Laboratory data

In the laboratory, LiNbO3 (at 630 nm, r22) shows a Pockels coefficient of 6.7 pm/V. According to lab measurements, LiTaO3 (point group 3m, r51, clamped) has a Pockels coefficient of 20 pm/V. According to lab measurements, LiTaO3 (r33, 298 K) has a Pockels coefficient of 33 pm/V. In the laboratory, LiNbO3 (at 632.8 nm, r33, unclamped, congruent, 3 mol% Ti doped) shows a Pockels coefficient of 36.6 pm/V. In the laboratory, Bi12TiO20 (at 633 nm, r41, unclamped, absolute value) shows a Pockels coefficient of 5.2 pm/V. According to lab measurements, Sr0.75Ba0.25Nb2O6 (at 633 nm, tungsten bronze, r13, unclamped) has a Pockels coefficient of 60 pm/V. According to lab measurements, NH4H2PO4 (r41, unclamped, 298 K) has a Pockels coefficient of 24 pm/V. In the laboratory, ZnTe (F-43m, at 590 nm, zincblende, r41, unclamped) shows a Pockels coefficient of 4.55 pm/V. In the laboratory, LiNbO3 (at 630 nm, r33, low frequency) shows a Pockels coefficient of 31 pm/V. According to lab measurements, LiNbO3 (r13, unclamped, 200 Hz-10 kHz, congruent, corrected for piezoelectric elongation, 298 K) has a Pockels coefficient of 9.8 pm/V. In the laboratory, CdS (at 10600 nm, r33, unclamped) shows a Pockels coefficient of 2.75 pm/V. In the laboratory, LiTaO3 (r13, congruent composition, approximate) shows a Pockels coefficient of 8.4 pm/V. In the laboratory, KH2AsO4 (at 546 nm, r41, unclamped) shows a Pockels coefficient of 12.5 pm/V. In the laboratory, K2Ni2(SO4)3 (r41, unclamped, at 453-642 nm) shows a Pockels coefficient of 1 pm/V. According to lab measurements, GaN (at 633 nm, r33) has a Pockels coefficient of 1.6 pm/V. In the laboratory, NH4H2PO4 (tetragonal -42m, r63, unclamped (low frequency)) shows a Pockels coefficient of -8.5 pm/V. According to lab measurements, BaSr3Nb8O24 (at 630 nm, r51, 298 K) has a Pockels coefficient of 42 pm/V. According to lab measurements, NH4H2PO4 (at 633 nm, r41, unclamped, absolute value) has a Pockels coefficient of 25 pm/V. In the laboratory, Ba2NaNb5O15 (at 633 nm, r51, at zero frequency) shows a Pockels coefficient of 90 pm/V. According to lab measurements, ZnS (F-43m, at 546 nm, zincblende, r41, unclamped) has a Pockels coefficient of 2 pm/V. According to lab measurements, Sr0.75Ba0.25Nb2O6 (at 546 nm, effective linear coefficient r_c) has a Pockels coefficient of 1400 pm/V. According to lab measurements, Ba0.25Sr0.75Nb2O6 (at 633 nm, r13, low frequency, unclamped) has a Pockels coefficient of 67 pm/V. In the laboratory, AgGaS2 (r41, unclamped) shows a Pockels coefficient of 4 pm/V. In the laboratory, KH2AsO4 (r63, unclamped) shows a Pockels coefficient of 10.9 pm/V.